[lab-measured] Ba2Zn2Fe12O22 (hexaferrite): Curie temperature = 130 °C
[lab-measured] Fe0.51Ni0.49 (nominal 50% Ni-50% Fe alloy, approximate value): Curie temperature = 500 °C
[lab-measured] Fe3C: Curie temperature = 213 °C
[lab-measured] Ni50.7Mn27.8Ga21.6: Curie temperature = 98 °C
[lab-measured] Co (αCo (fcc)): Curie temperature = 1121 °C
[lab-measured] Fe3NiN (perovskite): Curie temperature = 487 °C
[lab-measured] Fe0.622Ni0.301Co0.077 (austenitic, slowly cooled from 1095 C, composition converted from wt%): Curie temperature = 240 °C
[lab-measured] Ni50.0Fe17.0Ga27.0Co6.0 (as-grown): Curie temperature = 70 °C